## CaWO4 (tetragonal, 293 K)
Experimental results
heat capacity: 113 J/(mol K)

## PbSeO4 (298.15 K)
Experimental results
heat capacity: 104 J/(mol K)

## Co (α (hcp), 298.15 K)
Experimental results
heat capacity: 25 J/(mol K)

## K2SO4 (298 K)
Experimental results
heat capacity: 131 J/(mol K)

## H3BO3
Experimental results
heat capacity: 81 J/(mol K)

## SiC (ceramic, α, ceramic of density 3.14 g/cm3, 293 K)
Experimental results
heat capacity: 27 J/(mol K)

## Al2O3 (sapphire)
Experimental results
heat capacity: 74 J/(mol K)

## NaI (298.15 K)
Experimental results
heat capacity: 54 J/(mol K)

## NH4I (298 K)
Experimental results
heat capacity: 82 J/(mol K)

## Pt (powder, relative to water = 1, a few degrees above 0 C)
Experimental results
heat capacity: 26 J/(mol K)

## Ge (cubic, mean over 0-100 C, 273 to 373 K)
Experimental results
heat capacity: 22 J/(mol K)

## Cu (polycrystal, 99.92% Cu, 0.04% O)
Experimental results
heat capacity: 24 J/(mol K)